Measurements on SiO2 (amorphous, fused quartz, 298 K) yield a shear modulus of 31 GPa.
By experiment, one obtains for Ti2AlC (polycrystal, 298 K) a shear modulus of 119 GPa.
Measurements on Tb yield a shear modulus of 23 GPa.
By experiment, one obtains for Gd2SrAl2O7 a shear modulus of 109 GPa.
Measurements on Fe (80 K) yield a shear modulus of 87 GPa.
By experiment, one obtains for CsF (Fm-3m, polycrystal, NaCl structure, Voigt-Reuss-Hill average of single-crystal constants, 298 K) a shear modulus of 9.6 GPa.
By experiment, one obtains for NaBr (polycrystal, 298 K) a shear modulus of 12 GPa.
Measurements on LiF (Fm-3m, rocksalt) yield a shear modulus of 49 GPa.
Measurements on W (Im-3m, bcc, 298 K) yield a shear modulus of 155 GPa.
Measurements on Co (polycrystal, 99.6% purity, 73 K) yield a shear modulus of 89 GPa.
Measurements on Mg2SiO4 (β, 300 K) yield a shear modulus of 114 GPa.
Measurements on Al57Ti22V21 (P4/mmm, polycrystal, L1_0, approximate value) yield a shear modulus of 75 GPa.
Measurements on KCl (sylvite, isotropic polycrystal average) yield a shear modulus of 9.4 GPa.
Measurements on Ti (α, close-packed hexagonal) yield a shear modulus of 39 GPa.
By experiment, one obtains for NaCl (Fm-3m, halite, Voigt-Reuss-Hill average, 298 K) a shear modulus of 14 GPa.
Measurements on MgF2 (P42/mnm, rutile, Hill average from single-crystal constants, 298 K) yield a shear modulus of 54 GPa.